compound & method & heat capacity [J/(mol K)] \\
\hline
Au (fcc, room temperature or 0-100 C mean) & experiment & 25.7 \\
ZnBr2 (I41/acd, 298 K) & experiment & 65.1 \\